compound & method & refractive index \\
\hline
Ge (at 20000 nm, n-type, rounded value) & experiment & 4 \\
As2O3 (at 589 nm, cation coordination 6, mean if anisotropic) & experiment & 1.93 \\
K2Mg(CO3)2(H2O)4 (P21/c, at 589 nm, baylissite, greatest principal value) & experiment & 1.535 \\
SiO2 (amorphous, at 632 nm, UV grade fused silica) & experiment & 1.457 \\
Cu (film, at 1000 nm, thin film deposited in vacuum) & experiment & 0.197 \\
MgSiO3 (at 589 nm, clinoenstatite, single listed index) & experiment & 1.66 \\
AlO(OH) (Cmcm, at 589 nm, boehmite, middle principal value) & experiment & 1.649 \\
CaCO3 (R-3c, at 768 nm, calcite, K alpha line, in the basal plane) & experiment & 1.6499 \\
CdTe (long-wavelength electronic limit n_inf, extrapolated) & experiment & 2.6829 \\
LiScSi2O6 (at 589 nm, spodumene type, least principal value) & experiment & 1.702 \\
MnOOH (at 589 nm, manganite (γ), middle principal value) & experiment & 2.25 \\
InSb (F-43m, at 14000 nm, zincblende) & experiment & 3.904 \\
SiO2 (at 589 nm, quartz, unirradiated, along c) & experiment & 1.5534 \\
Na3.80K0.31Ca1.61Mg0.11Al7.60Fe0.17Si40.30O96(H2O)26.03 (Cmcm, at 589 nm, mordenite, natural hydrated mineral, composition from same locality, greatest principal value) & experiment & 1.476 \\
Ca(UO2)2(VO4)2(H2O)6 (at 589 nm, tyuyamunite) & experiment & 1.87 \\
Sc2SiO5 (C2/c, monoclinic C2/c, least principal value) & experiment & 1.82 \\